Experimental results

Task: give the experimental result for SrPt2As2 (CaBe2Ge2 type).
Answer: superconducting temperature 5 K

Q: What superconducting temperature has been measured for In (pure bulk)?
A: 3.405 K.

Task: give the experimental result for FeSe0.5Te0.5 (film, epitaxial, biaxial compressive strain).
Answer: superconducting temperature 21 K

Task: give the experimental result for Bi2Sr2CaCu2O8.
Answer: superconducting temperature 85 K

Task: give the experimental result for Rb3C60 (zero magnetic field).
Answer: superconducting temperature 29 K

Task: give the experimental result for Y2C3 (I-43d, Pu2C3 type, maximum reported value).
Answer: superconducting temperature 18 K

Task: give the experimental result for Sn (β, tetragonal).
Answer: superconducting temperature 3.72 K

Q: What superconducting temperature has been measured for Nb3Ge0.5Ga0.5?
A: 7.3 K.

Q: What superconducting temperature has been measured for TlBa2Ca4Cu5O12.5 (Tl1245, mid-resistance)?
A: 107 K.

Task: give the experimental result for Sm3Ba5Cu8O18 (Pmm2, maximum Tc).
Answer: superconducting temperature 97 K

Q: What superconducting temperature has been measured for TlBaSrCaCu2O7 (ceramic, 1212 type, single Tl-O layer, tetragonal, oxygen content not determined, nominal O7)?
A: 102 K.

Q: What superconducting temperature has been measured for Lu(Co0.4Rh0.6)4B4 (P42/nmc)?
A: 0.7 K.

Q: What superconducting temperature has been measured for PdBiTe (cobaltite type, approximate)?
A: 1.2 K.

Q: What superconducting temperature has been measured for ZrB (half of normal resistance lost)?
A: 3 K.

Q: What superconducting temperature has been measured for Sr4C60 (bco)?
A: 4 K.

Task: give the experimental result for Bi2Sr2Ca2Cu3O10 (ideal formula).
Answer: superconducting temperature 110 K

Task: give the experimental result for Li0.6FeAs (hole doped by Li vacancies).
Answer: superconducting temperature 18 K

Q: What superconducting temperature has been measured for HoNi2B2C (body-centered tetragonal, approximate)?
A: 8 K.

Q: What superconducting temperature has been measured for Nb0.929Ga0.071 (polycrystal, Nb-base solid solution, drawn wire, 5.4 wt.% Ga)?
A: 7 K.

Q: What superconducting temperature has been measured for HgBa2CuO4 (Hg1201, approximate value)?
A: 97 K.

Task: give the experimental result for YBa2Cu3O6.67 (approximate plateau value for oxygen deficiency 0.30 to 0.45).
Answer: superconducting temperature 50 K

Task: give the experimental result for BaFe2(As0.78P0.22)2 (film, onset, PLD film strained on MgO).
Answer: superconducting temperature 26.5 K

Task: give the experimental result for Ti (P63/mmc, hcp, approximate).
Answer: superconducting temperature 0.38 K

Task: give the experimental result for FeSe (β, tetragonal, approximate, ambient pressure).
Answer: superconducting temperature 8 K

Q: What superconducting temperature has been measured for Tc?
A: 7.7 K.

Task: give the experimental result for YBa2Cu3O7 (film, epitaxial on NdGaO3, Y:Ba:Cu 1:2.0:1.8 in precursor solution).
Answer: superconducting temperature 89.7 K

Q: What superconducting temperature has been measured for Be (film, highest value, enhanced by optimised thin-film deposition)?
A: 9.6 K.

Q: What superconducting temperature has been measured for Ti0.595Nb0.345Mn0.060 (Im-3m, bcc, transition midpoint; beta-annealed and quenched)?
A: 7.4 K.

Task: give the experimental result for La1.85Ba0.15CuO4 (approximate, bulk superconductivity).
Answer: superconducting temperature 35 K

Q: What superconducting temperature has been measured for Rh (fcc)?
A: 0.00032 K.

Q: What superconducting temperature has been measured for H0.33Nb0.67 (cubic bcc)?
A: 7.28 K.

Q: What superconducting temperature has been measured for Sr2VFeAsO3?
A: 24 K.